{"formula": "TiO2 (P42/mnm, rutile)", "source": "measured", "elastic constant C44 [GPa]": 123.8}
{"formula": "Cu (300 K)", "source": "measured", "elastic constant C44 [GPa]": 75.39}
{"formula": "YbAs (Fm-3m, NaCl structure)", "source": "measured", "elastic constant C44 [GPa]": 47}
{"formula": "Fe0.70Cr0.15Ni0.15 (fcc, paramagnetic)", "source": "measured", "elastic constant C44 [GPa]": 130}
{"formula": "C (Fd-3m, diamond, 13C enriched (13C fraction 0.992))", "source": "measured", "elastic constant C44 [GPa]": 577.6}
{"formula": "C (diamond, 298 K)", "source": "measured", "elastic constant C44 [GPa]": 550}
{"formula": "NaNO3 (nitratine, 298 K)", "source": "measured", "elastic constant C44 [GPa]": 11.3}
{"formula": "KCl (adiabatic, 300 K)", "source": "measured", "elastic constant C44 [GPa]": 6.3}